Measured properties

- Sm0.15Ca0.85MnO3 (ceramic, perovskite, C-type AFM majority phase, coupled to orthorhombic-monoclinic transition): Néel temperature (measured) 125 K
- Gd2O2S (hexagonal): Néel temperature (measured) 5.7 K
- GdAu (in 5.5 kOe field): Néel temperature (measured) 37 K
- FeO: Néel temperature (measured) 186 K
- Nb2Co4O9 (P-3c1): Néel temperature (measured) 30 K
- EuF2 (Fm-3m): Néel temperature (measured) 2 K
- CoO (powder, rock-salt): Néel temperature (measured) 292 K
- Cs2Cu2Mo3O12 (long-range magnetic order): Néel temperature (measured) 1.9 K
- FeCl2(H2O)2 (three-dimensional ordering of chain compound): Néel temperature (measured) 23 K
- CaCoSiO4 (Pnma, olivine): Néel temperature (measured) 16 K
- SrHo2O4 (Pnma, CaFe2O4 type): Néel temperature (measured) 0.62 K
- V2O3 (first-order, coincides with metal-insulator and corundum-monoclinic transition): Néel temperature (measured) 168 K